Reported measurements

Fe0.978V0.022 (minor C, Si, Mn, 0.27% Ni impurities, elastic, 298 K) by measurement -> Debye temperature 465 K
Sm (elastic, 0 K) by measurement -> Debye temperature 169 K
KCl (from high-temperature sound velocities, elastic, 700 K) by measurement -> Debye temperature 204 K
Dy by measurement -> Debye temperature 182 K